formula	core-level binding energy (measured) [eV]
FeS1.6Se0.4 (powder, 3d3/2, for Se)	55.8
Bi2O3 (α, Bi 4f, for Bi)	159.57
Sm2SrAl2O7 (powder, 1s, component assigned to Al-O bonds, for O)	528.19
Ag (film, 3d5/2, bulk component, thin film on Pd, mean over anneals, for Ag)	368.33
Ga2O3 (Ga 3d, Ga-O component, native oxide on GaN, for Ga)	20.3
Si (2s, substrate under ultrathin LaAlO3 film, for Si)	149.65
BaTiO3 (3p3/2, O 1s set at 531.0 eV, for Ti)	38.6
C (graphite, 1s, graphitic carbon in carbon fibers, for C)	284.6
C3N4 (powder, graphitic (g-C3N4), 1s, pyrrolic N component; adventitious C 1s at 284.6 eV, for N)	399.7
K3Fe(CN)6 (2s, for Fe)	846
Mn2O3 (2p3/2, for Mn)	641.5
Yb2O3 (film, 4d multiplet, 4th of 5 peaks, surface oxide on Yb metal, for Yb)	200.2